According to lab measurements, YNi2 (Fd-3m, C15) has a unit cell of a = 7.18 Å.